Values from experiment

In the laboratory, Sc (P63/mmc, α, hcp) shows a unit cell of a = 3.31 Å, c = 5.27 Å.
According to lab measurements, CaSiO3 (wollastonite, triclinic) has a unit cell of a = 7.88 Å, b = 7.27 Å, c = 7.03 Å.
According to lab measurements, Mg5Gd (cF440) has a unit cell of a = 22.34 Å.
In the laboratory, Ba2MnGaF9 (tetragonal) shows a unit cell of a = 20.63 Å, c = 15.28 Å.
According to lab measurements, InPF6 (cubic, 200 K) has a unit cell of a = 7.97 Å.
According to lab measurements, HgB4O7 (powder) has a unit cell of a = 8.79 Å, b = 14.11 Å, c = 8.38 Å.
According to lab measurements, CeCo4B (P6/mmm, CeCo4B type, 298 K) has a unit cell of c = 6.93 Å.
According to lab measurements, Ta0.40W0.60 (Im-3m, A2 (bcc)) has a unit cell of a = 3.21 Å.
According to lab measurements, Mn3(BO3)2 (jimboite) has a unit cell of a = 5.66 Å, b = 8.71 Å, c = 4.65 Å.
In the laboratory, GdCrSe3 (orthorhombic) shows a unit cell of a = 14.04 Å, b = 16.74 Å, c = 3.97 Å.
According to lab measurements, BeB12 (tetragonal, related to α-tetragonal boron, 300 K) has a unit cell of a = 8.8 Å, c = 5.08 Å.
According to lab measurements, SiI4 (Pa-3, D1_1 (SnI4 type)) has a unit cell of a = 12.01 Å.
According to lab measurements, Sr2RhH5 (Fm-3m, powder, fluorite-type metal lattice) has a unit cell of a = 7.6 Å.
According to lab measurements, CuBe (Pm-3m, γ, CsCl type, equilibrium precipitate in Cu-Be alloy) has a unit cell of a = 2.7 Å.
In the laboratory, Yb0.91Fe4Sb12 (filled skutterudite) shows a unit cell of a = 9.15 Å.
According to lab measurements, RuSi (P213, B20) has a unit cell of a = 4.71 Å.
In the laboratory, Cs2Th(SO4)3(H2O)2 shows a unit cell of a = 6.42 Å, b = 15.95 Å, c = 13.08 Å.
In the laboratory, Ba2Cu(BO3)2 shows a unit cell of a = 8.02 Å, b = 11.29 Å, c = 13.89 Å.
According to lab measurements, NaTh2(PO4)3 (monoclinic) has a unit cell of a = 17.37 Å, b = 6.81 Å, c = 8.13 Å.
In the laboratory, ZnO (cubic) shows a unit cell of a = 4.58 Å.
In the laboratory, Yb3Ni19B10 (298 K) shows a unit cell of a = 13.14 Å, b = 8.68 Å, c = 5.75 Å.
In the laboratory, K2BaFe(NO2)6 (cubic) shows a unit cell of a = 10.43 Å.
According to lab measurements, Ga3Zr (tetragonal) has a unit cell of a = 5.61 Å.
In the laboratory, In2S3 (β, tetragonal face-centred cell, c/a = 3.0) shows a unit cell of a = 10.77 Å.